Experimental results

composition & method & unit cell \\
\hline
B (monolayer, β12 borophene (S1), rectangular surface cell 5.0 x 3.0 A, on Ag(111)) & experiment & a = 5 Å, b = 3 Å \\
Rh2MnSn (Fm-3m, L21, 298 K) & experiment & a = 6.25 Å \\
Cu6Hg3As4S12 (aktashite) & experiment & a = 13.73 Å, c = 9.33 Å \\
Y0.9Au0.1C1.3 (I-43d, Pu2C3 type, high-pressure high-temperature synthesis) & experiment & a = 8.25 Å \\
Sm3S4 (I-43d, Th3P4 type) & experiment & a = 8.52 Å \\
Nd2CuO4 (I4/mmm, Nd2CuO4 type (T')) & experiment & a = 3.94 Å, c = 12.16 Å \\
LiY2Si2 (P4/mbm) & experiment & a = 7.11 Å, c = 4.14 Å \\
KPrO2 (R-3m, α-NaFeO2 type) & experiment & a = 3.64 Å, c = 18.65 Å \\